Laboratory data

[experimental] Cu0.99Pd0.01 (1 at.% impurity dissolved in Cu): resistivity = 2.6 μΩ cm
[experimental] TiB (rhombic): resistivity = 40 μΩ cm
[experimental] Mo (wire, 293 K): resistivity = 5.6 μΩ cm
[experimental] W (293 K): resistivity = 5.7 μΩ cm
[experimental] Zn (hexagonal, along c, 273 K): resistivity = 5.6 μΩ cm
[experimental] Al82Mn18 (icosahedral, melt-spun ribbon, as quenched, 298 K): resistivity = 270 μΩ cm
[experimental] Cu0.6261Pd0.3739 (293 K): resistivity = 28 μΩ cm
[experimental] Mo2B5 (hexagonal): resistivity = 18 μΩ cm
[experimental] Mg (293 K): resistivity = 4.5 μΩ cm
[experimental] Fe (α, pure iron, 298 K): resistivity = 10 μΩ cm
[experimental] Pd82Si18 (amorphous, metallic glass, 298 K): resistivity = 87 μΩ cm
[experimental] Na0.296Pb0.704 (β, 473 K): resistivity = 104 μΩ cm
[experimental] C (graphite, along c, 298 K): resistivity = 6000 μΩ cm
[experimental] Bi (293 K): resistivity = 120 μΩ cm
[experimental] Au (150 K): resistivity = 1 μΩ cm
[experimental] SN (polymeric (SN)x, conductivity along high-conductivity axis, along chain axis, 298 K): resistivity = 556 μΩ cm
[experimental] Ru (close-packed hexagonal): resistivity = 6.7 μΩ cm
[experimental] Cr (polycrystal, well annealed, 293 K): resistivity = 13 μΩ cm
[experimental] Y0.88Ca0.12Ba2Cu3O6.793 (along c, 250 K): resistivity = 4630 μΩ cm
[experimental] Hf (273 K): resistivity = 29 μΩ cm
[experimental] W (273 K): resistivity = 4.8 μΩ cm
[experimental] Ce (Fm-3m, fcc): resistivity = 77 μΩ cm
[experimental] Al (ideally pure, 150 K): resistivity = 1.1 μΩ cm
[experimental] Ag0.297Pd0.703 (273 K): resistivity = 40 μΩ cm
[experimental] NbC (face-centred cubic): resistivity = 35 μΩ cm
[experimental] Yb (298 K): resistivity = 25 μΩ cm
[experimental] Bi (along c, 298 K): resistivity = 135 μΩ cm
[experimental] Ag0.99Pd0.01 (300 K): resistivity = 2 μΩ cm
[experimental] Cu0.52Ni0.48 (291 K): resistivity = 50 μΩ cm
[experimental] Rh (600 K): resistivity = 12 μΩ cm
[experimental] Pb (273 K): resistivity = 20 μΩ cm
[experimental] Na (bcc, 298 K): resistivity = 4.9 μΩ cm